Laboratory data

By experiment, one obtains for MnF2 (P42/mnm, rutile) a bulk modulus of 94 GPa.